| formula | density [g/cm³], experimental |
|---|---|
| Li2SO4(H2O) | 2.1 |